Measured properties

Q: What ordered moment has been measured for ErCu2Ge2 (low temperature, for Er)?
A: 8 μB.

Task: give the experimental result for NpAs (Fm-3m, NaCl type, field-induced ferromagnetic state at 50 kOe, for Np).
Answer: ordered moment 2.5 μB

Q: What ordered moment has been measured for MnS (β, for Mn)?
A: 5 μB.

Q: What ordered moment has been measured for NpAs2 (P4/nmm, ferromagnetic phase below 18 K, moments along c, for Np)?
A: 1.45 μB.

Task: give the experimental result for Nd2Fe12Si2BH1.9 (P42/mnm, 4f site, for Nd, 2 K).
Answer: ordered moment 3.4 μB

Task: give the experimental result for Dy2O2Se (P-3m1, for Dy, 1.5 K).
Answer: ordered moment 9 μB

Q: What ordered moment has been measured for Tb (ferromagnetic state, for Tb, 4.2 K)?
A: 9 μB.

Q: What ordered moment has been measured for TmNi2B2C (incommensurate modulated structure, for Tm, along c, 0.05 K)?
A: 4.8 μB.